Measured properties

NaAl(SiO3)2 (at 589 nm, least principal value) by measurement -> refractive index 1.655
AsI3 (at 589 nm, along c) by measurement -> refractive index 2.23